Na2CO3 by measurement -> heat of fusion 29 kJ/mol
BeBr2 by measurement -> heat of fusion 9.8 kJ/mol
Pb (Fm-3m, A1 (fcc)) by measurement -> heat of fusion 4.8 kJ/mol
As2O5 by measurement -> heat of fusion 60 kJ/mol
Ba(OH)2(H2O)8 (congruent melting) by measurement -> heat of fusion 93 kJ/mol
BaF2 by measurement -> heat of fusion 23 kJ/mol
TiBr4 by measurement -> heat of fusion 13 kJ/mol
Sb by measurement -> heat of fusion 20 kJ/mol
SO2 by measurement -> heat of fusion 7.5 kJ/mol
Fe3Si by measurement -> heat of fusion 57 kJ/mol
PbTe by measurement -> heat of fusion 47 kJ/mol
KOH by measurement -> heat of fusion 8.6 kJ/mol
CsI by measurement -> heat of fusion 24 kJ/mol
GaLi by measurement -> heat of fusion 33 kJ/mol
LiH by measurement -> heat of fusion 23 kJ/mol
As2S3 by measurement -> heat of fusion 29 kJ/mol